GaN (P63mc, wurtzite, 300 K) | experimental | electron affinity 3.5 eV
GaAs (cubic) | experimental | electron affinity 4.1 eV
CuInSe2 (chalcopyrite) | experimental | electron affinity 4.6 eV
Cs2O (n-type) | experimental | electron affinity 0.4 eV
Ga2O3 (approximate) | experimental | electron affinity 4 eV
BaTiO3 (conduction band minimum relative to vacuum) | experimental | electron affinity 3.8 eV
AgCl | experimental | electron affinity 3 eV
CsAu | experimental | electron affinity 1.5 eV
CdS (n-type) | experimental | electron affinity 4.5 eV
GaN | experimental | electron affinity 3.2 eV
ZnO (P63mc, wurtzite) | experimental | electron affinity 4.5 eV
GaAs (300 K) | experimental | electron affinity 4.1 eV
InN | experimental | electron affinity 5.7 eV
C70 (fullerite) | experimental | electron affinity 4.3 eV
ZnSe | experimental | electron affinity 3.9 eV
CdTe | experimental | electron affinity 4.3 eV
Si | experimental | electron affinity 4 eV
TlI (p-type) | experimental | electron affinity 3 eV
CuSbS2 (film, ionisation energy minus optical gap) | experimental | electron affinity 3.4 eV
Al2O3 (amorphous, film) | experimental | electron affinity 0.8 eV
Si (approximate) | experimental | electron affinity 4.2 eV
C (Fd-3m, (110) face, diamond, oxygen-terminated surface) | experimental | electron affinity 1.4 eV
C (Fd-3m, (111) face, diamond, clean 2x1 reconstructed surface) | experimental | electron affinity 0.38 eV